Measured properties

According to lab measurements, Cs (4s1/2, for Cs) has a core-level binding energy of 231 eV.
In the laboratory, GaAs (Ga 2p3/2, sulfidation-treated surface, deconvoluted Ga-As component, for Ga) shows a core-level binding energy of 1117.8 eV.
In the laboratory, C (amorphous, film, ta-C, 1s, peak centre, doped with 2.13 at% B, for C) shows a core-level binding energy of 284.62 eV.
In the laboratory, Ge (3d, average of unresolved doublet, for Ge) shows a core-level binding energy of 29 eV.
In the laboratory, NdBa0.5Sr0.5Co1.8Cu0.2O5 (P4/mmm, tetragonal double perovskite, 2p3/2, Co3+ component, oxygen content 5+delta, for Co) shows a core-level binding energy of 778.3 eV.
In the laboratory, NiF2(H2O)4 (1s, C 1s = 285.0 eV reference, for O) shows a core-level binding energy of 533.2 eV.
According to lab measurements, CuSiO3 (2p3/2, for Cu) has a core-level binding energy of 934.9 eV.
According to lab measurements, Mg2NiH4 (2p, relative to Fermi level, severe oxygen contamination, for Mg) has a core-level binding energy of 51 eV.
According to lab measurements, VOPO4 (α, V(V) surface state, for V) has a core-level binding energy of 518.6 eV.